Task: give the experimental result for RuO2 (rutile type, the other two bonds of the octahedron, for Ru-O).
Answer: bond length 1.941 Å